Values from experiment

composition & method & monoclinic angle β [°] \\
\hline
NaCl(H2O)2 (hydrohalite) & experiment & 114.4 \\
Na2MnF5 (298 K) & experiment & 108.99 \\
Ca6Si6O17(OH)2 (xonotlite) & experiment & 90.2 \\
Nb2O5 (H, 298 K) & experiment & 119.8 \\